CsHgGdSe₃ is a semiconductor. Its band gap is 2.54 eV. Eg(Cs₂ZnGe₃Se₈) = 2.31 eV.